In the laboratory, NaAlSi3O8 (albite) shows a unit cell of a = 8.144 Å, b = 12.787 Å, c = 7.16 Å. According to lab measurements, SiC (F-43m, β (sphalerite), 298 K) has a unit cell of a = 4.348 Å. In the laboratory, SrLu2Se4 (CaFe2O4 type) shows a unit cell of a = 12.46 Å, b = 14.67 Å, c = 4.06 Å. In the laboratory, Ni67Al25Co8 (Pm-3m, polycrystal, γ', annealed at 1100 C, before deformation) shows a unit cell of a = 3.571 Å. In the laboratory, LiMn2O4 (spinel) shows a unit cell of a = 8.243 Å. In the laboratory, TmNi2B2C (I4/mmm, 298 K) shows a unit cell of a = 3.494 Å, c = 10.613 Å. In the laboratory, Pb2(SO4)O (lanarkite) shows a unit cell of a = 13.76 Å, b = 5.69 Å, c = 7.08 Å. According to lab measurements, RuTe2 (Pa-3, C2 (pyrite type)) has a unit cell of a = 6.36 Å. In the laboratory, Mn2(OH)3I (botallackite type) shows a unit cell of a = 5.893 Å, b = 6.759 Å, c = 6.499 Å. In the laboratory, Rb2Be(SO4)2(H2O)2 shows a unit cell of a = 11.371 Å, b = 11.858 Å, c = 7.431 Å. In the laboratory, Cu2ZnGeTe4 (reported as stannite, Cu/Zn disorder likely) shows a unit cell of a = 5.954 Å. In the laboratory, BN (layered form) shows a unit cell of a = 2.5 Å. In the laboratory, CaPb3 (Pm-3m, L1_2) shows a unit cell of a = 4.91 Å. According to lab measurements, Mn7SiO12 (I41/acd, braunite) has a unit cell of a = 9.408 Å, c = 18.668 Å. In the laboratory, Pb4(SO4)(CO3)2(OH)2 (macphersonite) shows a unit cell of a = 10.383 Å, b = 23.05 Å, c = 9.242 Å. According to lab measurements, Cu2S (chalcocite (monoclinic, pseudo-orthorhombic)) has a unit cell of a = 11.82 Å, b = 27.05 Å, c = 13.43 Å. According to lab measurements, CaSiO3 (pseudowollastonite, synthetic, pseudohexagonal cell) has a unit cell of a = 6.82 Å, c = 19.65 Å. In the laboratory, PrPd2P2 (I4/mmm, powder, ThCr2Si2 type) shows a unit cell of a = 4.134 Å, c = 9.879 Å. In the laboratory, Fe2TiO4 (Fd-3m, ulvöspinel, inverse spinel, 298 K) shows a unit cell of a = 8.534 Å. According to lab measurements, HgGa2Te4 (cubic) has a unit cell of a = 6.005 Å. According to lab measurements, TlBiTe2 (R-3m, CsCl2I type) has a unit cell of a = 4.526 Å, c = 23.116 Å. In the laboratory, CaIrO3 (polycrystal, perovskite, GdFeO3 type, 298 K) shows a unit cell of a = 5.35 Å, b = 5.593 Å, c = 7.677 Å. In the laboratory, Ca0.92Gd0.08Bi4Ti4O15 (ceramic, orthorhombic A21am, 0.2 wt% MnCO3 added, 298 K) shows a unit cell of a = 5.426 Å, b = 5.408 Å, c = 40.73 Å. In the laboratory, Cr(NH3)6(ClO4)3 shows a unit cell of a = 11.54 Å.